Laboratory data

compound	unit cell (measured)
KCl (diffraction calibration standard)	a = 6.293 Å
Ag0.84Nd3GeS7 (hexagonal)	a = 10.193 Å, c = 5.769 Å
NiGe (MnP type (B31), Pbnm setting)	a = 5.811 Å, b = 5.381 Å, c = 3.428 Å
Pr26Co11.05Ga5.95 (Sm26(CoxGa1-x)17 type)	a = 11.87 Å, c = 15.22 Å